Experimental results

In the laboratory, PbB4O7 (289 to 371 K) shows a heat capacity of 41.4 cal/(mol K).
In the laboratory, W (from fit to measurements, 300 K) shows a heat capacity of 5.81 cal/(mol K).
According to lab measurements, LiBr (298 K) has a heat capacity of 12 cal/(mol K).
According to lab measurements, MnTe (polycrystal, near the magnetic heat capacity maximum, 304.5 K) has a heat capacity of 18.38 cal/(mol K).
In the laboratory, Ru (298 K) shows a heat capacity of 5.746 cal/(mol K).
In the laboratory, SrBr2(H2O)6 (mean over temperature range, 276 to 327 K) shows a heat capacity of 82.1 cal/(mol K).
According to lab measurements, Mn4N (293 K) has a heat capacity of 30.26 cal/(mol K).
In the laboratory, FePO4(H2O)2 (298 K) shows a heat capacity of 43.15 cal/(mol K).
According to lab measurements, SmCl3(H2O)6 (298 K) has a heat capacity of 86.4 cal/(mol K).
In the laboratory, Bi2O3 (298 K) shows a heat capacity of 27.2 cal/(mol K).
According to lab measurements, ThS2 (298.15 K) has a heat capacity of 16.82 cal/(mol K).
According to lab measurements, CaSO4(H2O)0.5 (α, macro form, 298 K) has a heat capacity of 28.54 cal/(mol K).
In the laboratory, HgO (red, 298 K) shows a heat capacity of 10.9 cal/(mol K).
In the laboratory, Li3N shows a heat capacity of 18 cal/(mol K).
According to lab measurements, KH2PO4 (290 to 321 K) has a heat capacity of 28.3 cal/(mol K).
In the laboratory, MgCl2(H2O)2 (298 K) shows a heat capacity of 38 cal/(mol K).
According to lab measurements, Pb (Fm-3m, fcc, 293 K) has a heat capacity of 6.4 cal/(mol K).
In the laboratory, MgSiO3 (298 K) shows a heat capacity of 19.4 cal/(mol K).
In the laboratory, NiCl2 (298 K) shows a heat capacity of 18.6 cal/(mol K).
In the laboratory, ZrI3 (298 K) shows a heat capacity of 24.81 cal/(mol K).
According to lab measurements, ReO2 (298 K) has a heat capacity of 13.527 cal/(mol K).
According to lab measurements, AgSCN (298 K) has a heat capacity of 15 cal/(mol K).
According to lab measurements, MnSO4 (294.7 K) has a heat capacity of 23.83 cal/(mol K).
In the laboratory, MgCl2(H2O)2 (298 K) shows a heat capacity of 38.05 cal/(mol K).
According to lab measurements, KMnO4 (298 K) has a heat capacity of 28.5 cal/(mol K).
According to lab measurements, Ca10(PO4)6(OH)2 (wet-prepared, calcined at 1100 C, 298.15 K) has a heat capacity of 180.16 cal/(mol K).
According to lab measurements, Al2O3(H2O)3 (gibbsite, 298 K) has a heat capacity of 44.49 cal/(mol K).
According to lab measurements, Sm (R-3m, αSm type, rhombohedral) has a heat capacity of 6.8 cal/(mol K).
According to lab measurements, Rh (fcc, 298 K) has a heat capacity of 5.98 cal/(mol K).
In the laboratory, MnO (298 K) shows a heat capacity of 10.27 cal/(mol K).
In the laboratory, ZrO2 (α, monoclinic, 298.15 K) shows a heat capacity of 13.43 cal/(mol K).
According to lab measurements, Pr (P63/mmc, dhcp, 298 K) has a heat capacity of 6.56 cal/(mol K).